According to lab measurements, FeS (P-62c, troilite, shortest Fe-Fe distance, within triangular groups normal to c, for Fe-Fe) has a bond length of 2.92 Å.

In the laboratory, Zn (hcp, for Zn-Zn) shows a bond length of 2.664 Å.

According to lab measurements, TlFeS2 (C2/m, intra-chain Fe-Fe distance, dimerized chain, for Fe-Fe) has a bond length of 2.65 Å.

According to lab measurements, Mg0.3Fe0.7SiO3 (ferrohypersthene (orthopyroxene), mean of 4 bonds, SiB site, for Si-O) has a bond length of 1.637 Å.

In the laboratory, CuBr2 (C2/m, CuBr2 type, monoclinic, for Cu-Br) shows a bond length of 2.4 Å.

In the laboratory, VAs (Pnma, MnP type, for V-As) shows a bond length of 2.543 Å.

In the laboratory, La1.9Ca1.1Cu2O6 (equatorial Cu-O, for Cu-O) shows a bond length of 1.913 Å.

According to lab measurements, Tl2Mo6Te6 (P63/m, Tl2Mo6Se6 type, shortest of the Mo-chalcogen distances, for Mo-Te) has a bond length of 2.73 Å.

According to lab measurements, YbFeO3 (Pnma, shortest of three Fe-O distances, for Fe-O) has a bond length of 2.001 Å.

According to lab measurements, Mg2Al5Cu6 (Mg2Zn11 type, cP39, Cu(1)-Cu(1), for Cu-Cu) has a bond length of 2.64 Å.

In the laboratory, EuLuCuTe3 (Cmcm, average over coordination polyhedron, for Lu-Te) shows a bond length of 3.017 Å.

In the laboratory, N2O4 (cubic, for N-O, 145 K) shows a bond length of 1.209 Å.